Experimental results

Q: What unit cell has been measured for Na4BaTi2B2Si10O30 (leucosphenite)?
A: a = 9.814 Å, b = 16.851 Å, c = 7.21 Å.

Task: give the experimental result for RbSb2F7 (monoclinic).
Answer: unit cell a = 12.393 Å, b = 6.568 Å, c = 8.768 Å